Values from experiment

[measured] Co3(AsO4)2(H2O)8 (at 589 nm, erythrite, greatest principal value): refractive index = 1.7